Values from experiment

Experiment gives SiO2 (amorphous, at 193 nm, synthetic fused silica, Suprasil) a refractive index of 1.5608.

Experiment gives SiO2 (amorphous, film, thermally grown at 1000 °C) a refractive index of 1.46.

Experiment gives CaFeH6(MoO4)4(PO4)(H2O)6 (at 589 nm, melkovite, mean index) a refractive index of 1.838.

Experiments find that TeO2 (at 632.8 nm, paratellurite, along c) has a refractive index of 2.41.